Ni (293 K) by measurement -> density 8.9 g/cm³
Mg6Al2(CO3)(OH)16(H2O)4 (R-3m, hydrotalcite) by measurement -> density 2 g/cm³
Fe3(AsO4)2(H2O)8 (P-1, symplesite, calculated from X-ray cell) by measurement -> density 3 g/cm³
Cu1.3Mo6S8 (rhombohedral Chevrel phase) by measurement -> density 5.6 g/cm³
Xe (solid, 159 K) by measurement -> density 3.4 g/cm³
AlP (F-43m, zincblende, calculated from crystal structure) by measurement -> density 2.4 g/cm³
KCl (small crystals, 303 K) by measurement -> density 2 g/cm³
Ca4Mn6As4O16(OH)8(H2O)18 (wallkilldellite) by measurement -> density 2.9 g/cm³
Al0.1CrFeCoNi (polycrystal, fcc, as-cast) by measurement -> density 8.1 g/cm³
PuC2 by measurement -> density 11 g/cm³
Ba14AlSb11 (tetragonal, X-ray density, 130 K) by measurement -> density 5.4 g/cm³
Ni (specific gravity relative to water at 4 C) by measurement -> density 8.9 g/cm³